| formula | refractive index, experimental |
|---|---|
| SrTiO3 (4.2 to 300 K) | 2.38 |
| Na3AlF6 (film) | 1.33 |
| Na3HP2O6(H2O)9 (at 671 nm, greatest principal value) | 1.4769 |
| Mg5(BO3)O(OH)5(H2O)2 (C2/m, at 589 nm, wightmanite, least principal value) | 1.585 |
| LiAlSiO4(H2O)2 (at 589 nm, middle principal value) | 1.53 |
| Na15.6Al15.9Si32.1O96(H2O)16.4 (Ia-3d, powder, at 589 nm, analcite, 298 K) | 1.486 |
| HIO3 (at 600 nm, α, axes in IRE convention, a = 5.8878 A, along a, 298 K) | 1.9922 |
| KH2PO4 (at 488 nm) | 1.474 |
| Na2Al2Si3O10(H2O)2 (at 535 nm, natrolite, greatest principal value) | 1.493 |
| Na6(SO4)2FCl (at 589 nm, sulphohalite) | 1.455 |
| Na2Al2Si3O10(H2O)2 (at 589 nm, natrolite, greatest principal value) | 1.485 |
| CaAl2Si2O8 (P-1, at 589 nm, anorthite, low temperature modification, synthetic, greatest principal value) | 1.5883 |
| MgO (at 550 nm) | 1.741 |
| SiO2 (amorphous, at 185.2 nm, 291 K) | 1.5743 |
| Al2SiO4F2 (at 589 nm, topaz, blue natural gem, least principal value) | 1.61 |
| LiI(H2O)3 (P63/mmc, at 550 nm, hexagonal (H4_18), in the basal plane) | 1.655 |
| MgO (Fm-3m, at 656 nm, periclase, rock-salt) | 1.7335 |
| Ca(UO2)2(VO4)2(H2O)9 (at 589 nm, tyuyamunite, greatest principal value) | 1.953 |
| PbSiO3 (at 589 nm, monoclinic, middle principal value) | 1.961 |
| Ca(BiO)2(CO3)2 (at 589 nm, beyerite, along c) | 1.97 |
| Ca5(PO4)3OH (at 589 nm, hydroxylapatite, along c) | 1.644 |
| Pd (film, at 616 nm) | 1.749 |
| SiC (R3m, at 691 nm, 15R, in the basal plane) | 2.6263 |
| MgAl2O4 (Fd-3m, spinel, average value) | 1.72 |